{"formula": "VC (Fm-3m, NaCl type)", "source": "experimental", "Vickers hardness [kgf/mm²]": 2950}
{"formula": "HgS (cinnabar, natural mineral, mean of reported values)", "source": "experimental", "Vickers hardness [kgf/mm²]": 77}
{"formula": "CrN (Fm-3m, B1-NaCl)", "source": "experimental", "Vickers hardness [kgf/mm²]": 1100}
{"formula": "Ir (fcc)", "source": "experimental", "Vickers hardness [kgf/mm²]": 220}
{"formula": "HfO2 (monoclinic, 2 kg load)", "source": "experimental", "Vickers hardness [kgf/mm²]": 1050}
{"formula": "KB5O8(H2O)4 (25 g load, along c)", "source": "experimental", "Vickers hardness [kgf/mm²]": 68.1}
{"formula": "Pt0.9365Ni0.0635 (polycrystal, solution treated and water quenched)", "source": "experimental", "Vickers hardness [kgf/mm²]": 102}
{"formula": "Al2O3 (ceramic, sintered ceramic of density 3.8 g/cm3)", "source": "experimental", "Vickers hardness [kgf/mm²]": 1600}
{"formula": "Rh0.558Pt0.442 (HV 5)", "source": "experimental", "Vickers hardness [kgf/mm²]": 145}
{"formula": "NbC (Fm-3m, NaCl type)", "source": "experimental", "Vickers hardness [kgf/mm²]": 1961}
{"formula": "Ir (fcc, annealed)", "source": "experimental", "Vickers hardness [kgf/mm²]": 220}
{"formula": "SiO2 ((1011) face, 10 um diagonal)", "source": "experimental", "Vickers hardness [kgf/mm²]": 1040}
{"formula": "Ni2(CO3)(OH)2(H2O) (otwayite, 5 g load)", "source": "experimental", "Vickers hardness [kgf/mm²]": 247}
{"formula": "Ti0.889Mo0.111 (Ti-20 wt% Mo alloy, 500 gf load, 298 K)", "source": "experimental", "Vickers hardness [kgf/mm²]": 278}
{"formula": "Au (wire-bonding ball, 1 g load)", "source": "experimental", "Vickers hardness [kgf/mm²]": 40}
{"formula": "CaCO3 (calcite)", "source": "experimental", "Vickers hardness [kgf/mm²]": 140}